Values from experiment

Measurements on MnS2 (Pa-3, pyrite) yield a density of 3.463 g/cm³.

Measurements on ThTl3 (Pm-3m, powder, L12, 298 K) yield a density of 13.11 g/cm³.

By experiment, one obtains for Ge3Bi2Te6 (trigonal, calculated from lattice parameters) a density of 7.111 g/cm³.

Measurements on Nb5Ge3 (I4/mcm, W5Si3 type) yield a density of 8.55 g/cm³.

By experiment, one obtains for AgNO2 (orthorhombic, 299 K) a density of 4.453 g/cm³.

Measurements on Pu (body-centered tetragonal, phase stable 452-480 C) yield a density of 16 g/cm³.

Measurements on CdDy2S4 (Fd-3m, spinel, directly measured) yield a density of 5.22 g/cm³.

Measurements on PbCO3 (cerussite, 298 K) yield a density of 6.6 g/cm³.

Measurements on SiO2 (Fd-3m, high (β) cristobalite, high-temperature form) yield a density of 2.2 g/cm³.

Measurements on K3Co(CN)6 yield a density of 1.87 g/cm³.

By experiment, one obtains for Ca2SiO4 (powder, β) a density of 3.31 g/cm³.

Measurements on MgF2 (tetragonal) yield a density of 3.13 g/cm³.

Measurements on Fe (Im-3m, alpha (bcc), 99.9+% purity, 293 K) yield a density of 7.8733 g/cm³.

Measurements on Cu3TmTe3 (P-3, trigonal) yield a density of 7.46 g/cm³.

Measurements on Rb2Cu(SO4)2(H2O)6 yield a density of 2.57 g/cm³.

By experiment, one obtains for Zr (commercial grade containing Hf, hot-rolled) a density of 6.586 g/cm³.